B (β-rhombohedral) is known to have a forbidden gap of 1.56 eV.

What is the forbidden gap of Pd3B? It has none, as it is a metal.

TaB2 has a forbidden gap of 0 eV. It is a metal.

ErIr4B4 has no forbidden gap: it is a metal.

Au5Al2 is a metallic conductor, and has no forbidden gap.

AuGa has a forbidden gap of 0 eV. It is a metal.